{"formula": "CaF2 (printed as work function, counted from valence band top)", "source": "experimental", "ionisation energy [eV]": 11.96}
{"formula": "Kr (Fm-3m, fcc)", "source": "experimental", "ionisation energy [eV]": 11.9}
{"formula": "CsBr", "source": "experimental", "ionisation energy [eV]": 7.29}
{"formula": "Ge", "source": "experimental", "ionisation energy [eV]": 4.8}
{"formula": "Si", "source": "experimental", "ionisation energy [eV]": 5.188}
{"formula": "Kr (solid)", "source": "experimental", "ionisation energy [eV]": 11.9}
{"formula": "AgBiI4 (film, cubic)", "source": "experimental", "ionisation energy [eV]": 6.3}
{"formula": "Te (sum of gap and electron affinity)", "source": "experimental", "ionisation energy [eV]": 4.9}
{"formula": "BaSe (cubic, 298 K)", "source": "experimental", "ionisation energy [eV]": 4.7}
{"formula": "ZnTe (cubic, photoelectric threshold, 298 K)", "source": "experimental", "ionisation energy [eV]": 5.76}
{"formula": "Cs3Sb (film, photoemission threshold, approximate)", "source": "experimental", "ionisation energy [eV]": 2}
{"formula": "ZnO (hole-blocking layer, quoted as HOMO level)", "source": "experimental", "ionisation energy [eV]": 7.7}
{"formula": "LiF (photoemission threshold, Eg + Ea)", "source": "experimental", "ionisation energy [eV]": 12}
{"formula": "InSb ((110) face, 1x1 surface)", "source": "experimental", "ionisation energy [eV]": 4.84}
{"formula": "GaSb ((110) face, 1x1 surface)", "source": "experimental", "ionisation energy [eV]": 4.79}
{"formula": "GaAs (photothreshold)", "source": "experimental", "ionisation energy [eV]": 5.47}